Reported measurements

AsCl3 by measurement -> melting point -16 °C
TiC (Fm-3m, NaCl type) by measurement -> melting point 3200 °C